composition & method & magnetic order \\
\hline
YFeO3 (canted, weak ferromagnet) & experiment & antiferromagnetic \\
PdFe (fcc) & experiment & ferromagnetic \\
Co2MnSn (Fm-3m, L2_1 Heusler) & experiment & ferromagnetic \\
EuHfO3 (Pnma, perovskite) & experiment & antiferromagnetic \\
LaTiO3 (GdFeO3 type, spin canting gives weak ferromagnetism) & experiment & antiferromagnetic \\
UIr (PdBi type) & experiment & ferromagnetic \\
DyAl3 & experiment & antiferromagnetic \\
GdAl (noncollinear, metamagnetic in applied field) & experiment & antiferromagnetic \\